Values from experiment

Task: give the experimental result for DyCo4B (P6/mmm, CeCo4B type, 298 K).
Answer: unit cell c = 6.87 Å